Measured properties

According to lab measurements, MnCl2(H2O)4 (shortest Mn-O(water) distance, for Mn-O) has a bond length of 2.185 Å. According to lab measurements, SnO (for Sn-O) has a bond length of 2.21 Å. In the laboratory, TiSe2 (for Ti-Se) shows a bond length of 2.53 Å. According to lab measurements, Y2O3 (cubic, mean of 6 Y-O in first shell, for Y-O) has a bond length of 2.27 Å. According to lab measurements, CsBi2 (Fd-3m, MgCu2 type, for Cs-Cs) has a bond length of 4.22 Å. In the laboratory, Rb (for Rb-Rb) shows a bond length of 4.94 Å. In the laboratory, Hf6Fe16Si7 (Fm-3m, powder, Mg6Cu16Si7 type, for Fe-Fe) shows a bond length of 2.51 Å. In the laboratory, SrLiB9O15 (average over the Sr coordination shell, for Sr-O) shows a bond length of 2.764 Å. According to lab measurements, BiCl3 (for Bi-Cl) has a bond length of 2.48 Å. In the laboratory, Cs7Ni4F15 (P21/c, M-F within face-sharing octahedra, for Ni-F) shows a bond length of 2.037 Å. According to lab measurements, Gd2SiO5 (RE Oxy A type, mean over 9-coordinated Gd site, for Gd-O) has a bond length of 2.49 Å. In the laboratory, CdSb (Pbca, for Cd-Cd) shows a bond length of 2.99 Å. In the laboratory, CaAl2Si2O8 (P-1, anorthite, mean of T2moi site, for Si-O) shows a bond length of 1.628 Å. According to lab measurements, PdSb2 (pyrite, for Pd-Sb) has a bond length of 2.69 Å. According to lab measurements, Ag2O (Pn-3m, cuprite type, for Ag-O) has a bond length of 2.05 Å. According to lab measurements, GdSrAlO4 (apical oxygen, average over mixed Gd/Sr site, for Gd-O, along c) has a bond length of 2.48 Å. In the laboratory, Pr2W2O9 (P21/c, shortest Pr(1)-O distance, for Pr-O) shows a bond length of 2.34 Å. In the laboratory, (XeF5)(AsF6) (P21/c, equatorial F, for Xe-F) shows a bond length of 1.83 Å. In the laboratory, K2PbCu(NO2)6 (α, mean, dynamically averaged Jahn-Teller distortion, for Cu-N, 298 K) shows a bond length of 2.118 Å. In the laboratory, SrS (Fm-3m, rock-salt, for Sr-S) shows a bond length of 3.01 Å. According to lab measurements, V (for V-V) has a bond length of 2.63 Å. In the laboratory, Rb2AgI3 (Pnma, K2AgI3 type, bridging I, for Ag-I) shows a bond length of 2.881 Å. According to lab measurements, Al0.015V0.985O2 (M2 (monoclinic), average, V(2) site, for V-O) has a bond length of 1.946 Å. In the laboratory, IrP2 (P21/c, arsenopyrite type, for P-P, 298 K) shows a bond length of 2.25 Å.